Experimental results

Experiments find that Pb3(CO3)2(OH)2 (powder, pigment, single average value) has a refractive index of 2.

Experiments find that PtSi (film, at 1550 nm, polycrystalline film) has a refractive index of 1.8.

Experiments find that KClO4 (at 589 nm, rhombic, least principal value) has a refractive index of 1.471.

Experiments find that ThSiO4 (P21/c, at 589 nm, huttonite, greatest principal value) has a refractive index of 1.922.

Experiment gives CaCO3 (R-3c, powder, at 589 nm, calcite, average over orientations) a refractive index of 1.59.

Experiments find that CaAl2Si2O8 (at 589 nm, anorthite, natural crystal, 97.6 mol% anorthite, middle principal value) has a refractive index of 1.584.

Experiment gives Fe(UO2)2(AsO4)2(H2O)12 (P42/n, at 589 nm, kahlerite, in the basal plane) a refractive index of 1.634.

Experiments find that AgGaSe2 (at 1064 nm, in the basal plane, 298 K) has a refractive index of 2.701.

Experiment gives Ca0.15Fe0.85SiO3 (at 589 nm, pyroxferroite, single listed index) a refractive index of 1.75.

Experiment gives HgS (at 671 nm, cinnabar, along c) a refractive index of 3.143.

Experiment gives Na3HP2O6(H2O)9 (at 589 nm, greatest principal value, 298 K) a refractive index of 1.4804.

Experiments find that Zn3(PO4)2(H2O)4 (at 589 nm, parahopeite) has a refractive index of 1.625.

Experiment gives SiC (below the absorption edge) a refractive index of 2.7.

Experiment gives ZnF2(Pb5(CrO4)3SiO4)2 (P1, at 589 nm, hemihedrite, least principal value, 298 K) a refractive index of 2.105.

Experiment gives PbS (at 1060 nm, 298 K) a refractive index of 4.4.

Experiments find that Mg5(CO3)4(OH)2(H2O)4 (Pmmm, at 589 nm, hydromagnesite, greatest principal value) has a refractive index of 1.54.

Experiment gives Zr0.88Y0.24O2.12 (at 500 nm, 298 K) a refractive index of 2.179.

Experiment gives CuSO4 (at 589 nm, chalcocyanite, middle principal value) a refractive index of 1.733.

Experiments find that SiO2 (amorphous, at 190.7 nm, glass) has a refractive index of 1.567.

Experiment gives SiO2 (amorphous, at 3500 nm, fused quartz, Homosil/Herasil/Infrasil) a refractive index of 1.4061.

Experiments find that FeCO3 (R-3c, at 589 nm, siderite, along c, 298 K) has a refractive index of 1.635.

Experiments find that CaAl2Si4O12(H2O)6 (at 589 nm, chabasite, in the basal plane) has a refractive index of 1.484.

Experiment gives CoSeO4(H2O)6 (at 589 nm, middle principal value, 298 K) a refractive index of 1.5225.

Experiments find that SiO2 (amorphous, at 230.21 nm, 1101 K) has a refractive index of 1.5358.

Experiment gives Fe2(AsO4)(SO4)(OH)(H2O)5 (at 589 nm, sarmientite, biaxial crystal) a refractive index of 1.635.

Experiment gives K0.7Na1.1Ca1.6Mg0.2(AlO2)5(SiO2)19(H2O)12.7 (at 589 nm, dachiardite, greatest principal value) a refractive index of 1.499.

Experiments find that HfSi2 (film, at 619.9 nm, polycrystalline film) has a refractive index of 3.263.

Experiment gives HgCl2 (at 589 nm, higher of two listed values) a refractive index of 1.97.

Experiments find that SiO2 (at 589 nm, low-tridymite, synthetic, least principal value) has a refractive index of 1.47.

Experiment gives CdTe (at 2500 nm, 300 K) a refractive index of 2.7.

Experiment gives ZrSiO4 (I41/amd, at 589 nm, zircon, along c) a refractive index of 1.988.

Experiments find that CaF2 (at 580.262 nm) has a refractive index of 1.4338.